Reported measurements

Experiment gives Zn0.6Cu0.4Cr0.5Fe1.5O4 (Fd-3m, powder, cubic spinel) a unit cell of a = 8.385 Å.

Experiments find that Y(Ru0.4Rh0.6)4B4 (I41/acd, 293 K) has a unit cell of a = 7.471 Å, c = 14.903 Å.

Experiments find that OsSi (cubic) has a unit cell of a = 4.729 Å.

Experiment gives NaNO2 (orthorhombic, class mmm) a unit cell of a = 5.33 Å, b = 5.68 Å, c = 3.69 Å.

Experiment gives Te4O9 (R-3) a unit cell of a = 9.32 Å, c = 14.486 Å.

Experiment gives V (bcc) a unit cell of a = 3.028 Å.

Experiment gives RbTiOAsO4 a unit cell of c = 10.764 Å.

Experiments find that SbSBr (orthorhombic, paraelectric) has a unit cell of a = 8.212 Å, b = 9.72 Å, c = 3.963 Å.

Experiment gives UO2 (ceramic, O/M 2.00, after reaction with Cs at 1100 C, 298 K) a unit cell of a = 5.47 Å.

Experiment gives Mn3O4 (I41/amd, hausmannite) a unit cell of a = 5.762 Å, c = 9.47 Å.

Experiments find that InAlMnO4 (R-3m, (1,1)-type) has a unit cell of a = 3.308 Å.

Experiment gives UBe13 (Fm-3c, NaZn13 type) a unit cell of a = 10.272 Å.

Experiments find that Ta4Fe2N (Fd-3m, eta (filled Ti2Ni type)) has a unit cell of a = 11.3 Å.

Experiments find that Mn5Ge3 (P63/mcm, Mn5Si3 type) has a unit cell of a = 7.184 Å, c = 5.053 Å.

Experiments find that Li3As (hexagonal) has a unit cell of a = 4.396 Å, c = 7.826 Å.

Experiments find that Fe2(PO4)(SO4)(OH)(H2O)6 (destinezite) has a unit cell of a = 9.57 Å, b = 9.716 Å, c = 7.313 Å.

Experiment gives BiSr0.8Ca0.76Cu1.2O4.5 (ceramic, Bi-2212, double CuO2 layer, phase in multiphase sintered specimen, EPMA composition) a unit cell of c = 30.7 Å.

Experiments find that Al13Co4 (M-Al13Co4 (monoclinic)) has a unit cell of a = 15.173 Å, b = 8.109 Å, c = 12.349 Å.

Experiment gives Mn0.74Cu0.26 (γ (tetragonal, fct), 4.2 K) a unit cell of a = 3.749 Å, c = 3.7 Å.

Experiments find that Mn3(PO4)2 (β') has a unit cell of a = 8.94 Å, b = 10.04 Å, c = 24.12 Å.

Experiment gives Cu6Hg0.92GeS5.92 (cubic) a unit cell of a = 9.999 Å.

Experiments find that Cs2FeF5(H2O) (298 K) has a unit cell of a = 10.361 Å, b = 8.266 Å, c = 8.401 Å.

Experiment gives K3PO4 (cubic) a unit cell of a = 8.111 Å.

Experiment gives Li (Fm-3m, fcc, induced by plastic deformation, 77 K) a unit cell of a = 4.41 Å.